Laboratory data

GaN (film, 2.3e+15 carriers per cm³, n-type, Si-doped, Hall, 77 K) was studied experimentally, and its electron mobility equals 7250 cm²/(V s).
Ga2Se3 (α) was studied experimentally, and its electron mobility equals 10 cm²/(V s).
As measured, Cu (298 K) is found to have an electron mobility of 27 cm²/(V s).
As measured, Ga2O3 (film, 3.2e+15 carriers per cm³, β, n-type, Si-doped homoepitaxial (001) layer, 298 K) is found to have an electron mobility of 149 cm²/(V s).
AgBr (drift, 298 K) was studied experimentally, and its electron mobility equals 75 cm²/(V s).
Si (1e+17 carriers per cm³, n-type, donor doping 1e17 cm-3, read from graph, drift, 400 K) was studied experimentally, and its electron mobility equals 420 cm²/(V s).